Laboratory data

compound, source, melting point [°C]
Ga6Pu (incongruent), experimental, 375
InSb, experimental, 526
"NaSn3Pb15SbTe20 (polycrystal, cubic)", experimental, 877
Nd2O2S (hexagonal), experimental, 1990
B2O3 (crystalline), experimental, 450
Li2UCl6, experimental, 448
NiO (nonstoichiometric compound), experimental, 1960
La2GeSe5 (congruent), experimental, 1030
SnF2, experimental, 219.5
ZrCr2, experimental, 1675
"Cu (commercial purity, grade T2)", experimental, 1083
NH4SO3NH2, experimental, 131
SbF4I, experimental, 80
Yb2Si2O7, experimental, 1850
"NdSe (Fm-3m, NaCl type, approximate)", experimental, 2100
TiSi, experimental, 1570
GeSnS3 (incongruent), experimental, 609
"Na2SO4(H2O)10 (incongruent, peritectic to anhydrous Na2SO4 and saturated solution)", experimental, 32.383
Rb2S5, experimental, 225
CeS, experimental, 2445
PrB4 (tetragonal), experimental, 2350
PrSn3 (cubic), experimental, 1160
"Be (β, bcc)", experimental, 1285
BF3NH3 (orthorhombic), experimental, 163
K2Si2O5, experimental, 1030
Na2B4O7, experimental, 735
K7Nb3Cl15 (α), experimental, 725
"Ca3SiO5 (R, incongruent)", experimental, 2070
Ga (pseudotetragonal), experimental, 29.78
TeO2 (paratellurite (α)), experimental, 733
CsHF2 (tetragonal), experimental, 170
KNH2, experimental, 338